Measurements on Pd0.9421Ir0.0579 yield a density of 13 g/cm³.